According to lab measurements, C (P63/mmc, graphite, X-ray density, 288 K) has a density of 2.3 g/cm³.

In the laboratory, Sn (white) shows a density of 7.4 g/cm³.

According to lab measurements, Se (P3121, trigonal) has a density of 4.8 g/cm³.

In the laboratory, Bi7Te3 (R-3m, hedleyite, directly measured, natural mineral) shows a density of 8.9 g/cm³.

In the laboratory, Pd77.5Cu6Si16.5 (amorphous, metallic glass) shows a density of 10 g/cm³.

According to lab measurements, La3Ga5.5Ta0.5O14 (langatate) has a density of 6.2 g/cm³.

According to lab measurements, Cs2Mn3S4 (Ibam, orthorhombic) has a density of 3.9 g/cm³.

In the laboratory, Al2SiO5 (sillimanite) shows a density of 3.2 g/cm³.

According to lab measurements, MnS2 (hauerite, specific gravity) has a density of 3.5 g/cm³.

According to lab measurements, CoSbS (Pmn21, costibite, calculated from X-ray cell) has a density of 6.9 g/cm³.

In the laboratory, MgB2 (P6/mmm, AlB2 type, theoretical (X-ray) density) shows a density of 2.6 g/cm³.

In the laboratory, Ca (initial density of shock-wave samples) shows a density of 1.6 g/cm³.

In the laboratory, FeCO3 (siderite, given as specific gravity) shows a density of 4 g/cm³.

In the laboratory, CaTiSiO5 (titanite (sphene), specific gravity, natural mineral) shows a density of 3.5 g/cm³.

In the laboratory, UHg4 shows a density of 14 g/cm³.

According to lab measurements, CaTiO3 (perovskite, orthorhombic, mineral, specific gravity) has a density of 4 g/cm³.

According to lab measurements, V2O5 (orthorhombic, theoretical density) has a density of 3.4 g/cm³.

According to lab measurements, Li (7Li isotope) has a density of 0.54 g/cm³.

In the laboratory, FeCO3 (R-3c, siderite, specific gravity, pure) shows a density of 4 g/cm³.

According to lab measurements, NdB6 (cubic, theoretical density from lattice) has a density of 5 g/cm³.

According to lab measurements, SmF3 (P-3c1, LaF3 type) has a density of 6.9 g/cm³.

In the laboratory, BN (wurtzite, 296 K) shows a density of 3.5 g/cm³.

In the laboratory, Bi2O3 (P21/c, α (bismite), 298 K) shows a density of 9.4 g/cm³.

In the laboratory, Pu (one of several solid forms) shows a density of 20 g/cm³.

In the laboratory, AmO (face-centred cubic) shows a density of 13 g/cm³.

In the laboratory, CsGa(SO4)2(H2O)12 shows a density of 2.1 g/cm³.

According to lab measurements, LiAlSi2O6 (spodumene, natural gem, specific gravity) has a density of 3.2 g/cm³.

In the laboratory, PbMg0.5Te0.5O3 (perovskite, from unit-cell volume) shows a density of 8.6 g/cm³.

According to lab measurements, Na (from specific gravity) has a density of 0.98 g/cm³.

In the laboratory, Pt0.936Rh0.064 (composition converted from weight percent) shows a density of 21 g/cm³.

According to lab measurements, CaMgSi2O6 (diopside, synthetic, at melting point, 1664 K) has a density of 3.1 g/cm³.

According to lab measurements, Au (specific gravity of solid metal) has a density of 19 g/cm³.